Laboratory data

According to lab measurements, TaC (substoichiometric carbide, for C, 1973 to 2973 K) has an activation energy of diffusion of 85 kcal/mol.

In the laboratory, Fe (Fm-3m, γ (fcc), <0.04 wt% B, for B, 1223 to 1573 K) shows an activation energy of diffusion of 21 kcal/mol.

According to lab measurements, Nb0.31Ti0.69 (polycrystal, for Nb, 1323 to 2073 K) has an activation energy of diffusion of 50 kcal/mol.

In the laboratory, Fe0.975Sb0.025 (polycrystal, for Fe, 1169 to 1370 K) shows an activation energy of diffusion of 52 kcal/mol.

In the laboratory, Zr (α, for O, 673 to 873 K) shows an activation energy of diffusion of 52 kcal/mol.

In the laboratory, Au (chemical diffusion, 0-8.77 at% Ag, for Ag, 1079 to 1290 K) shows an activation energy of diffusion of 37 kcal/mol.

According to lab measurements, Cd (for Cd) has an activation energy of diffusion of 19 kcal/mol.

In the laboratory, Pb (165 C to melting point, for Pb) shows an activation energy of diffusion of 25 kcal/mol.

In the laboratory, Ag (infinite dilution, for Sb) shows an activation energy of diffusion of 38 kcal/mol.

In the laboratory, Na2Ca2Al6Si9O30(H2O)8 (mesolite, self-diffusion of zeolitic water, single run, for H2O) shows an activation energy of diffusion of 4.3 kcal/mol.

According to lab measurements, Ni0.904Ti0.096 (for Fe, 1223 to 1523 K) has an activation energy of diffusion of 73 kcal/mol.

According to lab measurements, Ni (for Co, 1427 to 1646 K) has an activation energy of diffusion of 65 kcal/mol.